Laboratory data

C (Fd-3m, polycrystal, diamond, best CVD sample, 293 K) | experimental | thermal conductivity 21.5 W/(cm K)
Cu (99.999+% pure, 1200 K) | experimental | thermal conductivity 3.42 W/(cm K)
C (Fd-3m, diamond, Type I, gem quality, 5% error, 275 K) | experimental | thermal conductivity 6.1 W/(cm K)
W (purity at least 99.9%, 1 K) | experimental | thermal conductivity 14.4 W/(cm K)
Cu (fcc, 298 K) | experimental | thermal conductivity 3.98 W/(cm K)
Bi2(SnO3)3 (ceramic, sample density 7.60 g/cm3, 375.5 K) | experimental | thermal conductivity 0.028 W/(cm K)
SiO2 (quartz, recommended values, high purity, in the basal plane, 100 K) | experimental | thermal conductivity 0.208 W/(cm K)
Y3Fe5O12 (zero field, 2.31 mm2 cross-section, along [321], 1.45 K) | experimental | thermal conductivity 0.0056 W/(cm K)
Pt0.7976Ir0.2024 | experimental | thermal conductivity 0.17 W/(cm K)
Si (approximate) | experimental | thermal conductivity 1.5 W/(cm K)
Be3Al2Si6O18 (P6/mcc, beryl, aquamarine variety, along c, 414.9 K) | experimental | thermal conductivity 0.0536 W/(cm K)
GaN (film, 6.3e+16 carriers per cm³, n-type, HVPE film on sapphire, 300 K) | experimental | thermal conductivity 1.82 W/(cm K)